{"formula": "Ag2Al (hexagonal, 298 K)", "source": "lab-measured", "unit cell": "a = 2.878 Å, c = 4.622 Å"}
{"formula": "Ca2Si (PbCl2 type)", "source": "lab-measured", "unit cell": "a = 9.002 Å, b = 7.667 Å, c = 4.799 Å"}
{"formula": "(NH4)2AlF3SO4 (thermessaite-(NH4))", "source": "lab-measured", "unit cell": "a = 11.301 Å, b = 8.612 Å, c = 6.85 Å"}
{"formula": "Bi2WO6 (russellite)", "source": "lab-measured", "unit cell": "a = 5.437 Å, b = 16.43 Å, c = 5.458 Å"}
{"formula": "Sm3S4 (I-43d, Th3P4 type, stoichiometric)", "source": "lab-measured", "unit cell": "a = 8.523 Å"}
{"formula": "Ti3SiC2 (Ti3SiC2 type)", "source": "lab-measured", "unit cell": "a = 3.068 Å, c = 17.67 Å"}
{"formula": "MoN (P63/mmc, hexagonal)", "source": "lab-measured", "unit cell": "a = 5.737 Å, c = 5.619 Å"}
{"formula": "ScS (Fm-3m, NaCl type, 298 K)", "source": "lab-measured", "unit cell": "a = 5.19 Å"}